Values from experiment

CaCO3 (R-3c, calcite, in the basal plane) by measurement -> static permittivity 8.48
(NH4)2SO4 (at 1 kHz, 293 K) by measurement -> static permittivity 9.8
AlN (P63mc, film, wurtzite) by measurement -> static permittivity 9.5
HgSe (at 10 kHz-1 MHz, 298 K) by measurement -> static permittivity 25.6
Ba4Nd9.283Bi0.05Ti18O54 (ceramic, microwave frequency) by measurement -> static permittivity 82.2
SnSe2 (along c) by measurement -> static permittivity 10
SrTiO3 (film, 53 nm thick film) by measurement -> static permittivity 230
LiNbO3 (clamped, congruent, undoped, in the basal plane, 298 K) by measurement -> static permittivity 62
C (diamond, low frequency) by measurement -> static permittivity 5.7
SrSO4 (Pnma, polycrystal, baryte structure, 298 K) by measurement -> static permittivity 8.93
NaCl (100 Hz to 10 MHz, 298 K) by measurement -> static permittivity 5.9
NiTiO3 (ceramic) by measurement -> static permittivity 18
Al2O3 (R-3c, α (sapphire), in the basal plane) by measurement -> static permittivity 9.4
Pb(Zn0.31Nb0.62Ti0.07)O3 (clamped (constant strain), eps33) by measurement -> static permittivity 600
Ba3CoTa2O9 (ceramic, perovskite, microwave, about 7 GHz) by measurement -> static permittivity 25
ZnO (in the basal plane) by measurement -> static permittivity 8.2
CaTiO3 (298 K) by measurement -> static permittivity 165
BaTiO3 (ceramic, 1 kHz, 1 um grains, 95-99 vol% BaTiO3, 298 K) by measurement -> static permittivity 3300
Al0.97Sc0.03N (film, c-textured film, near 2 GHz, along c) by measurement -> static permittivity 10.95
CuAlS2 by measurement -> static permittivity 7
GaAs (F-43m, zincblende, 300 K) by measurement -> static permittivity 13.2
Mg2TiO4 (ceramic, approximate value) by measurement -> static permittivity 14
Ba(Sm0.5Ta0.5)O3 (ceramic, at 7.7 GHz) by measurement -> static permittivity 34.3
Pb0.8Sn0.2Te (film, 7e+16 carriers per cm³, p-type, at 9 GHz, epitaxial layer, 77 K) by measurement -> static permittivity 2010
Bi3.75Nd0.25Ti3O12 (ceramic, plate-like grains) by measurement -> static permittivity 128
ZnO (hexagonal, along c) by measurement -> static permittivity 8.5
Se (amorphous, at 10 GHz, 298 K) by measurement -> static permittivity 6
ZnSnAs2 (along c, 300 K) by measurement -> static permittivity 15.6
LiNbO3 (along 36° rotated y) by measurement -> static permittivity 38.6
SiO2 (amorphous, film, LPCVD from SiH4+O2 at 450 C, contains H) by measurement -> static permittivity 4.3
Sr2LuSbO6 (cubic, at 1 MHz) by measurement -> static permittivity 11.3
Sr0.75Ba0.25Nb2O6 (along c) by measurement -> static permittivity 3000